Values from experiment

CaFeO3 (perovskite, onset of helical (screw) order) by measurement -> Néel temperature 115 K
HoMnO3 (Pnma, orthorhombic perovskite, approximate; incommensurate to paramagnetic transition) by measurement -> Néel temperature 40 K
FeCl3 (spiral magnetic order, zero field) by measurement -> Néel temperature 8.76 K
UAs0.35P0.65 by measurement -> Néel temperature 121 K
ErFeO3 (orthorhombic distorted perovskite, canted antiferromagnet, printed as Curie temperature) by measurement -> Néel temperature 641 K
LuVO3 (perovskite) by measurement -> Néel temperature 107 K
FeF3 by measurement -> Néel temperature 362.4 K
(Fe0.56Co0.44)5GeTe2 by measurement -> Néel temperature 335 K